- Cr2FeO4 (cubic, from single-crystal elastic constants, 293 K): bulk modulus (measured) 203.3 GPa
- Ag (500 K): bulk modulus (measured) 99 GPa
- KCoF3 (Pm-3m, cubic perovskite, adiabatic, from single-crystal elastic constants, 298 K): bulk modulus (measured) 78.67 GPa
- TiO2 (PbO2 type): bulk modulus (measured) 258 GPa
- BaO (Fm-3m, halite, isothermal): bulk modulus (measured) 66.2 GPa
- ZrMo2 (Fd-3m, polycrystal, C15 Laves, corrected for porosity, sample contains 5% Mo): bulk modulus (measured) 200.4 GPa
- Cr2O3 (R-3c, corundum): bulk modulus (measured) 224 GPa
- Hf3AlN (ceramic): bulk modulus (measured) 149 GPa
- KCl0.829Br0.171 (from single-crystal elastic constants, 298 K): bulk modulus (measured) 17.7 GPa
- Y (hexagonal, Reuss value from single-crystal elastic constants, 75 K): bulk modulus (measured) 41.6 GPa
- Mg1.2Fe0.8Si2O6 (Pbca, orthopyroxene): bulk modulus (measured) 101 GPa
- AlAs (F-43m, zincblende): bulk modulus (measured) 77.9 GPa
- NaF (Fm-3m, rock salt, isothermal, from single-crystal elastic constants, 300 K): bulk modulus (measured) 46.17 GPa
- ZnO (4-coordinated): bulk modulus (measured) 142.6 GPa
- NaH (Fm-3m, NaCl): bulk modulus (measured) 19 GPa
- CO2 (Pa-3, adiabatic, 200 K): bulk modulus (measured) 4.92 GPa
- Fe3O4 (magnetite): bulk modulus (measured) 181.85 GPa
- CeSn3: bulk modulus (measured) 54 GPa
- Ca3Cr2(SiO4)3 (uvarovite, adiabatic): bulk modulus (measured) 162 GPa
- CaS (oldhamite): bulk modulus (measured) 56.7 GPa
- BeO (P63mc, room temperature or extrapolated to static limit): bulk modulus (measured) 220 GPa
- C3N4 (Cmc21, orthorhombic): bulk modulus (measured) 235 GPa
- PbMoO4 (I41/a, wulfenite, adiabatic, 298 K): bulk modulus (measured) 72.4 GPa
- VB2: bulk modulus (measured) 286 GPa